Reported measurements

S (atomisation enthalpy at 298 K, 298 K) was studied experimentally, and its cohesive energy equals 279 kJ/mol.
P (standard enthalpy of atomisation, not 0 K, 298 K) was studied experimentally, and its cohesive energy equals 332 kJ/mol.
As measured, Be (atomization enthalpy at 298 K, not 0 K, 298 K) is found to have a cohesive energy of 324 kJ/mol.
Zn (enthalpy of atomization at 298.15 K, 298.15 K) was studied experimentally, and its cohesive energy equals 131 kJ/mol.
Tm (atomisation enthalpy at 298 K, 298 K) was studied experimentally, and its cohesive energy equals 232 kJ/mol.
Yb (standard enthalpy of atomisation) was studied experimentally, and its cohesive energy equals 153 kJ/mol.
As measured, Ti (standard atomisation enthalpy at 298 K, 298.15 K) is found to have a cohesive energy of 469 kJ/mol.
As measured, Lu (sublimation enthalpy to monatomic gas at 298 K, 298 K) is found to have a cohesive energy of 428 kJ/mol.
As measured, Co (enthalpy of formation of monatomic gas at 298 K, 298 K) is found to have a cohesive energy of 428 kJ/mol.
As measured, MgSe is found to have a cohesive energy of 662 kJ/mol.
As measured, W (enthalpy of atomisation, 298 K) is found to have a cohesive energy of 837 kJ/mol.
As measured, B (enthalpy of atomisation at 298.15 K, 298 K) is found to have a cohesive energy of 565 kJ/mol.
As measured, SnTe is found to have a cohesive energy of 568 kJ/mol.
Au (fcc, sublimation enthalpy) was studied experimentally, and its cohesive energy equals 366 kJ/mol.
Se (atomisation energy) was studied experimentally, and its cohesive energy equals 227 kJ/mol.
C (standard enthalpy of sublimation to atoms) was studied experimentally, and its cohesive energy equals 717 kJ/mol.
V (standard enthalpy of atomisation at 298.15 K, 298 K) was studied experimentally, and its cohesive energy equals 514 kJ/mol.
As measured, Te (enthalpy of atomisation) is found to have a cohesive energy of 212 kJ/mol.
As measured, Tc (P63/mmc, hcp, standard enthalpy of atomisation) is found to have a cohesive energy of 648 kJ/mol.
MgO (standard enthalpy of atomization) was studied experimentally, and its cohesive energy equals 998 kJ/mol.
As measured, Tc (enthalpy of atomization at 298.15 K, 298.15 K) is found to have a cohesive energy of 678 kJ/mol.
Ce (enthalpy of atomisation at 298 K, from standard state, 298 K) was studied experimentally, and its cohesive energy equals 423 kJ/mol.
Re (standard enthalpy of atomization) was studied experimentally, and its cohesive energy equals 776 kJ/mol.
Rb (atomisation enthalpy at 298 K from standard-state element, 298 K) was studied experimentally, and its cohesive energy equals 81 kJ/mol.
As measured, Zr (atomisation enthalpy at 298 K, from standard state, 298 K) is found to have a cohesive energy of 609 kJ/mol.
La (enthalpy of atomization at 298 K, 298 K) was studied experimentally, and its cohesive energy equals 423 kJ/mol.
Zr (atomization enthalpy at 25 C, 298 K) was studied experimentally, and its cohesive energy equals 609 kJ/mol.
Ce (Fm-3m, γ (fcc), enthalpy of sublimation) was studied experimentally, and its cohesive energy equals 423 kJ/mol.
Sn (diamond structure) was studied experimentally, and its cohesive energy equals 303 kJ/mol.
As measured, Co (atomisation enthalpy at 298 K, from standard state, 298 K) is found to have a cohesive energy of 425 kJ/mol.
As measured, S (standard enthalpy of atomization, 298 K) is found to have a cohesive energy of 279 kJ/mol.
Na (sublimation enthalpy to gas) was studied experimentally, and its cohesive energy equals 109 kJ/mol.